Measured properties

composition, source, unit cell
Cd, lab-measured, "a = 2.98 Å, c = 5.62 Å"
La0.185Gd0.175Ca0.64MnO3 (300 K), lab-measured, "a = 5.35 Å, b = 5.37 Å, c = 7.54 Å"
Ni0.728Fe0.312Si1.93 (ξ), lab-measured, a = 5.39 Å
"Ti0.85Rh0.15 (Im-3m, bcc (βTi))", lab-measured, a = 3.23 Å